Measured properties

[experimental] FeRh (Pm-3m, CsCl type, low-temperature state, ferromagnetic above first-order transition): magnetic order = antiferromagnetic
[experimental] BiFeO3 (bulk, canted two-sublattice with 62 nm spiral): magnetic order = antiferromagnetic